Reported measurements

composition	hyperfine field (experimental) [kOe]
Fe2O3 (R-3c, hematite (α), without Morin transition, for Fe, 77 K)	535
Fe (dilute implanted Xe impurity, intermediate-field site, radiation-damaged, for Xe, 4.2 K)	1200
EuAl2 (for Eu, 1.8 K)	278
Mn1.5Sn (for Sn, 77 K)	200
Cr0.5Zn0.5Fe2O4 (Fd-3m, spinel, octahedral B site, for Fe, 298 K)	160.39
Ni (dilute implanted Ar impurity, 25% of atoms, for Ar)	280
YbFeO3 (orthoferrite, extrapolated to 0 K, for Fe)	546.5
NiTiO3 (R-3, ilmenite, Fe2+ dopant in host, for Fe, 4.2 K)	93